composition	unit cell (experimental)
CuInSe2 (I-42d, chalcopyrite, Cu:In:Se = 24.4:23.7:51.9)	a = 5.778 Å, c = 11.572 Å
PbNb3S6 (hexagonal Pb1/3NbS2 intercalate)	a = 5.759 Å
As2S3 (orpiment, P21/n setting)	a = 11.475 Å, b = 9.577 Å, c = 4.256 Å
Fe3(PO4)2(H2O)8 (metavivianite)	a = 7.84 Å, b = 9.11 Å, c = 4.67 Å
RuNb (Pm-3m, β austenite, B2, high-temperature phase)	a = 3.185 Å
IrSi3 (P63/mmc, D0_18)	a = 4.35 Å, c = 6.63 Å
Ba8Zn8Ge38 (clathrate type I, fast cooled, 298 K)	a = 10.75 Å
Cu2(OH)3Cl (paratacamite)	a = 13.68 Å, c = 13.98 Å
Sr2MnGe2OS6 (tetragonal)	a = 9.521 Å
NaNbO3	a = 5.562 Å, b = 15.549 Å, c = 5.513 Å
PtTl (P6/mmm, CoSn type (B35))	a = 5.616 Å
CuInS1.5Se0.5 (F-43m, film, sphalerite, cubic sphalerite subcell, spray pyrolysis)	a = 5.61 Å
Sr2CrReO6 (I4/m, rock-salt-ordered double perovskite)	a = 5.521 Å, c = 7.802 Å
(NH4)2AgI3(H2O) (Pbnm setting)	a = 21.2 Å, b = 10.84 Å, c = 4.629 Å
Al0.996Cr0.004 (Fm-3m, fcc (A1), solid solution at solubility limit)	a = 4.047 Å
Be3P2 (α)	a = 10.15 Å